| compound | cohesive energy [kcal/mol], experimental |
|---|---|
| Ag (sublimation enthalpy at 25 °C, 298 K) | 67.9 |
| Nd (standard sublimation enthalpy at 298 K, derived from high-temperature vapour data, 298 K) | 76.3 |
| Na (sublimation energy of the metal) | 24 |
| Na (heat of sublimation) | 27 |
| Bi (enthalpy of sublimation) | 47.8 |
| Rb (at 0 K) | 18.9 |
| Er (P63/mmc, hcp, heat of sublimation at 25 C, 298 K) | 76.086 |
| Mo (enthalpy of atomization at 298.15 K, 298 K) | 157.7 |